| Compound | Band gap (eV) |
|---|---|
| VSi2 | 0 |
| PrSi2 | 0 |